Researchers measured AgNO3 (298 K) and found that its formation enthalpy is -123.6 kJ/mol.
Researchers measured PaBr5 (298 K) and found that its formation enthalpy is -862 kJ/mol.
When Sb2O5 is measured, the formation enthalpy is -963 kJ/mol.
Researchers measured Nb2C (α, orthorhombic) and found that its formation enthalpy is -186.3 kJ/mol.
Researchers measured LaSi2 (298 K) and found that its formation enthalpy is -183 kJ/mol.
Researchers measured HgSe and found that its formation enthalpy is -58.7 kJ/mol.
Researchers measured Ag2Se (α, from 1187-1305 K vapour pressures, 298 K) and found that its formation enthalpy is -40.9 kJ/mol.
When V4O7 (298 K) is measured, the formation enthalpy is -2657 kJ/mol.
When ZrO2 (298 K) is measured, the formation enthalpy is -1100.6 kJ/mol.
Researchers measured V5Si3 and found that its formation enthalpy is -401.7 kJ/mol.
When CsF (298 K) is measured, the formation enthalpy is -554.7 kJ/mol.
Researchers measured UPb (298 K) and found that its formation enthalpy is -37.6 kJ/mol.
Researchers measured ZrN (298 K) and found that its formation enthalpy is -355.28 kJ/mol.
When PtS (P42/mmc, cooperite (B17), 298 K) is measured, the formation enthalpy is -83.1 kJ/mol.
When PbI2 (298.15 K) is measured, the formation enthalpy is -175.2 kJ/mol.
Researchers measured Sr3N2 (298 K) and found that its formation enthalpy is -391.2 kJ/mol.
When NaO2 (298 K) is measured, the formation enthalpy is -259.2 kJ/mol.
Researchers measured HgBr and found that its formation enthalpy is -102 kJ/mol.
When NH4I (cubic, 298 K) is measured, the formation enthalpy is -201.4 kJ/mol.
When Sn (grey, 298 K) is measured, the formation enthalpy is -2 kJ/mol.
Researchers measured Hg2I2 (298 K) and found that its formation enthalpy is -120.9 kJ/mol.
When MgI2 (298 K) is measured, the formation enthalpy is -367 kJ/mol.
Researchers measured MgBr2 (hexagonal, 298 K) and found that its formation enthalpy is -517.6 kJ/mol.
Researchers measured K2Si4O9 (298 K) and found that its formation enthalpy is -4315.8 kJ/mol.
When Na2SO4 (298 K) is measured, the formation enthalpy is -1384.5 kJ/mol.
Researchers measured CaAl4O7 (298 K) and found that its formation enthalpy is -3992.8 kJ/mol.
Researchers measured Fe7Si8O22(OH)2 (grunerite, 298 K) and found that its formation enthalpy is -9631.5 kJ/mol.
Researchers measured PbBr2 (298 K) and found that its formation enthalpy is -279 kJ/mol.
When CuO (298 K) is measured, the formation enthalpy is -157.38 kJ/mol.
When VO (cubic, 298 K) is measured, the formation enthalpy is -431.8 kJ/mol.
Researchers measured CuS (298 K) and found that its formation enthalpy is -53.14 kJ/mol.
When Ca3(PO4)2 (whitlockite, 298 K) is measured, the formation enthalpy is -4097.2 kJ/mol.